Reported measurements

compound	work function (experimental) [eV]
Al ((110) face)	4.28
Ge (Fd-3m, diamond)	4.58
Hf	3.62
Cu (mean of several measurements)	4.47
WSe2 (P63/mmc, film, 2H, p-type nanocrystalline film, randomly oriented petals)	4.9
Mo (Im-3m, bcc, approximate)	4.3
Ge	4.7
Se (gray)	5.9
Eu (Im-3m, A2 (bcc))	2.54
Si ((111) face, p-type)	4.83
Si ((111) face, clean cleaved 2x1 surface, 298 K)	4.87
W (polycrystal, outgassed and annealed at high temperature in high vacuum)	4.5
Au (Fm-3m, (100) face, fcc)	5.22
W (mean value over faces)	4.5
Pt (film, approximate)	5.6
Pt (film, emitter film, before oxygen radical treatment)	5.1
Pb (Fm-3m, A1 (fcc))	4.02
Ba (relatively uncertain value)	2.7
YB6 (extrapolated to 0 K; increases linearly with temperature)	2.22
SnO2	3.8
EuB6 (thermionic constant term)	4.9
MoSe2 (film, few-layer MBE film on HfSe2)	5.1
U (W0 in W = W0 + alpha T, extrapolated to 0 K)	3.3
Ta (Richardson plot)	4.1